Y2Fe14B (8j1 site, for Fe, 298 K) was studied experimentally, and its hyperfine field equals 25.9 T.
As measured, BaCr3Fe9O19 (P63/mmc, magnetoplumbite, 2a site, for Fe, 298 K) is found to have a hyperfine field of 48.8 T.
CaMnO3 (for Mn) was studied experimentally, and its hyperfine field equals 27.6 T.
Ni (at dilute implanted Tm impurity, substitutional site, extrapolated to 0 K, for Tm) was studied experimentally, and its hyperfine field equals 143 T.
As measured, Fe8O8(OH)6SO4 (powder, maximum of distribution, poorly crystallized, for Fe, 4.2 K) is found to have a hyperfine field of 45.4 T.
Fe3O4 (magnetite, tetrahedral Fe3+ site, in copper slag, for Fe) was studied experimentally, and its hyperfine field equals 48 T.
FeOOH (goethite, saturation value from Brillouin fit, well-crystalline natural sample, for Fe) was studied experimentally, and its hyperfine field equals 50.7 T.
As measured, Gd2Co7B3 (Co 6i2 site, first of two signals, for Co, 4.2 K) is found to have a hyperfine field of 1.1 T.
As measured, Fe0.64Al0.16Si0.2 (powder, bcc disordered, mean of distribution, mechanically alloyed 12 h, nanocrystalline, for Fe) is found to have a hyperfine field of 14.8 T.
Fe (dilute impurity in iron host, for La) was studied experimentally, and its hyperfine field equals 46 T.
As measured, Fe (at positive muon trapped at monovacancy, electron-irradiated iron, field sign negative, zero applied field, for mu+, 140 K) is found to have a hyperfine field of 0.956 T.
FeOOH (δ, large crystallites, for Fe, 295 K) was studied experimentally, and its hyperfine field equals 42 T.
Fe27Pd73 (ordered FePd3, fcc, ordered, for Fe, 298 K) was studied experimentally, and its hyperfine field equals 28.6 T.
As measured, Ho (P63/mmc, hcp, for Ho) is found to have a hyperfine field of 750 T.
As measured, Fe (polycrystal, α, bcc, average field, α phase of two-phase alloy, about 0.4 at% Nb dissolved, for Fe, 300 K) is found to have a hyperfine field of 32.9 T.
Sm3Fe24Cr5 (Fe site type 1, for Fe, 4.2 K) was studied experimentally, and its hyperfine field equals 27.4 T.
CoFe2O4 (powder, B (octahedral) site, 200-500 nm particles, for Fe, 298 K) was studied experimentally, and its hyperfine field equals 51.5 T.
As measured, Gd0.8Sm0.2Fe4B4 (Gd site, below magnetic ordering temperature; rare-earth content actually 1+epsilon, for Gd) is found to have a hyperfine field of 21.8 T.
As measured, Y2Co14B (4f site (line at 21.2 MHz), for Y) is found to have a hyperfine field of 10.2 T.
Fe3O4 (powder, magnetite, inner sextet, octahedral Fe2+/Fe3+ site; sample partly oxidised, for Fe, 298 K) was studied experimentally, and its hyperfine field equals 46.2 T.
As measured, Mn0.5Mg0.75Fe1.75O4 (polycrystal, larger-field, stronger of two overlapping sextets; approximate composition, for Fe, 293 K) is found to have a hyperfine field of 45 T.
Fe (dilute impurity in iron host, for In) was studied experimentally, and its hyperfine field equals 28.7 T.
FeO(OH) (feroxyhite, for Fe, 298 K) was studied experimentally, and its hyperfine field equals 41 T.
As measured, Fe2O3 (powder, ε, orthorhombic, Fe4 site, for Fe, 298 K) is found to have a hyperfine field of 26.4 T.